Reported measurements

[lab-measured] NbSi2: linear thermal expansion coefficient = 9.7 10⁻⁶/K
[lab-measured] Al6Si2O13 (mullite, along c, 298 to 873 K): linear thermal expansion coefficient = 5 10⁻⁶/K